RuO2 (tetragonal, 298 K) by measurement -> density 6970 kg/m³
VC (Fm-3m, rock salt) by measurement -> density 5770 kg/m³
Ta (200 K) by measurement -> density 16620 kg/m³
TaSi2 (hexagonal) by measurement -> density 9140 kg/m³